Values from experiment

compound	unit cell (lab-measured)
CoSe (P63/mmc, NiAs type (B8))	a = 3.62 Å, c = 5.29 Å
Mo1.03Nb1.03S3 (monoclinic, Mo2.06S3 type, 298 K)	a = 6.125 Å, b = 3.292 Å, c = 8.692 Å
Pb2FeReO6 (I4/m, tetragonal double perovskite, 298 K)	a = 5.62 Å, c = 7.95 Å
Na3P (P63/mmc, Na3As type)	a = 4.99 Å, c = 8.814 Å
ZnPtF6 (R-3, powder, LiSbF6 type)	a = 4.98 Å, c = 13.83 Å
CsHg(NO2)3 (cubic perovskite)	a = 5.475 Å
Ti2Cu (I4/mmm, MoSi2 type)	a = 2.943 Å
Zn2In2S5 (hexagonal, polytype II_a)	c = 30.85 Å
Tb(Ti0.5W0.5)O4 (I41/a, scheelite)	a = 5.149 Å, c = 11.09 Å
Pb	a = 4.94 Å
S (R-3, rhombohedral S6 (cyclo-S6), 183 K)	a = 10.766 Å, c = 4.225 Å
Te (hexagonal, selenium structure)	a = 4.44 Å, c = 5.91 Å